Values from experiment

[measured] GaCl3(H2O): melting point = 44 °C
[measured] InI3 (monoclinic): melting point = 207 °C
[measured] TaN (melting or dissociation, not distinguished): melting point = 3000 °C
[measured] PtSn4 (incongruent): melting point = 505 °C
[measured] Mo4O11 (DTA endotherm in reacted B-MoO3 mixes at 10 C/min): melting point = 820 °C
[measured] TiN (cubic): melting point = 2930 °C
[measured] Be13Mg: melting point = 960 °C
[measured] MgZn2 (congruent): melting point = 590 °C
[measured] Ti3Sn (congruent): melting point = 1660 °C
[measured] Al (commercial purity (2S)): melting point = 660 °C
[measured] BeCl2 (anhydrous): melting point = 405 °C
[measured] Am: melting point = 1180 °C